compound, source, reflectance [%]
"PbS (Fm-3m, at 540 nm, galena)", experimental, 43.7
"PbSe (Fm-3m, at 640 nm, clausthalite)", experimental, 47.3
"Ni (at 1000 nm, derived from optical constants, 298 K)", experimental, 74.2
"Pb4(CO3)Cl6(H2O) (at 589 nm, barstowite, polished section, lower of two anisotropic values)", experimental, 12.7
"Bi2S3 (Pnma, bismuthinite, red light, least principal value)", experimental, 39.6
"Cu3AsS4 (I-42m, at 400 nm, tetragonal, R1 of anisotropic section)", experimental, 26.5
"SiC ((0001) face, at 480 nm, 298 K)", experimental, 21.4
"Cu (at 2000 nm, mainly polished surfaces, 298 K)", experimental, 95
"Ni (at 500 nm, thick layer)", experimental, 61
"Cu5AgPbS4 (at 700 nm, furutobeite, R2 polarisation)", experimental, 36
"FeAs2 (loellingite, visible light)", experimental, 55
"(GeTe)0.85Sn0.15 (film, at 633 nm, crystalline state)", experimental, 62
"CuAl2 (I4/mcm, at 580 nm, khatyrkite, R2 of polarised pair R1-R2, natural crystal with minor Zn)", experimental, 78.4
"CuS (P63/mmc, at 589 nm, covellite, in the basal plane)", experimental, 4.5
"GaAs (at 206.6 nm, calculated from measured dielectric function)", experimental, 55
"Ag (film, at 10000 nm, evaporated)", experimental, 98.9